When Zr (enthalpy of atomization) is measured, the cohesive energy is 605 kJ/mol.
When MgO (atomization enthalpy from thermochemical formation enthalpies) is measured, the cohesive energy is 998 kJ/mol.
Researchers measured Pd (Fm-3m, fcc, sublimation enthalpy at 298 K, 298 K) and found that its cohesive energy is 378 kJ/mol.
Researchers measured Eu (enthalpy of atomisation at 298 K, not 0 K, 298 K) and found that its cohesive energy is 177 kJ/mol.
When Li (atomisation enthalpy at 298 K, 298 K) is measured, the cohesive energy is 159 kJ/mol.
When K (enthalpy of atomization at 25 C, 298 K) is measured, the cohesive energy is 90 kJ/mol.
Researchers measured NaCl and found that its cohesive energy is 642 kJ/mol.
When Zn (P63/mmc, hcp, sublimation enthalpy) is measured, the cohesive energy is 131 kJ/mol.